When Rb2Co(SO4)2(H2O)6 (at 589 nm, monoclinic Tutton's salt) is measured, the birefringence is 0.0155. Researchers measured K2Cu(SeO4)2(H2O)6 (at 589 nm, monoclinic Tutton's salt) and found that its birefringence is 0.0248. When BeAl2O4 (chrysoberyl, approximate) is measured, the birefringence is 0.009. Researchers measured Cd2SiO4 (at 589 nm) and found that its birefringence is 0.014. Researchers measured LiNbO3 and found that its birefringence is 0.086. When KBe2BO3F2 (at 200 nm) is measured, the birefringence is 0.08. When KAlSi3O8 (at 589 nm, orthoclase) is measured, the birefringence is 0.006. Researchers measured K3Li2Nb5O15 (tetragonal tungsten bronze, optically negative, 298 K) and found that its birefringence is 0.14. Researchers measured SiO2 (at 589 nm, quartz) and found that its birefringence is 0.01. Researchers measured CdS (P63mc, at 10600 nm, wurtzite) and found that its birefringence is 0.013. When KNO3 (at 589 nm, orthorhombic nitre) is measured, the birefringence is 0.17. When Ca5(BO3)3F (at 589 nm) is measured, the birefringence is 0.053. When Al2SiO5 (Pnnm, at 589 nm, andalusite) is measured, the birefringence is 0.01. When MnCO3 (R-3c, at 589 nm, rhodochrosite) is measured, the birefringence is 0.218. Researchers measured Al4Si4O10(OH)8 (P-1, at 589 nm, kaolinite 1Tc) and found that its birefringence is 0.007. Researchers measured Ca3(PO4)2 (whitlockite (β), natural mineral, uniaxial negative) and found that its birefringence is 0.003.